Measured properties

Measurements on Hg(NO3)2(H2O)0.5 (298 K) yield a formation enthalpy of -392.46 kJ/mol.

Measurements on H3NSO3 (298.15 K) yield a formation enthalpy of -674.9 kJ/mol.

By experiment, one obtains for UP2O7 (powder, 298.15 K) a formation enthalpy of -2852 kJ/mol.

Measurements on Ca3(PO4)2 (whitlockite, 298 K) yield a formation enthalpy of -4120.8 kJ/mol.

Measurements on HBO2 (cubic, 298 K) yield a formation enthalpy of -803.3 kJ/mol.

Measurements on NaCa2Mg5AlSi7O22(OH)2 (C2/m, edenite, 298 K) yield a formation enthalpy of -12581 kJ/mol.

By experiment, one obtains for CuS (covellite, 298.15 K) a formation enthalpy of -48.575 kJ/mol.

By experiment, one obtains for NbBe2 (298.15 K) a formation enthalpy of -61.09 kJ/mol.